Experiments find that Tl2PbSiS4 (from X-ray cell) has a density of 6.2 g/cm³.